[measured] ZnTe (deduced from lattice constant, for Zn-Te): bond length = 2.6 Å
[measured] V8O15 (P-1, Magnéli phase, triclinic, V7-V7 sites, in chain, metallic phase, for V-V, 298 K): bond length = 2.8 Å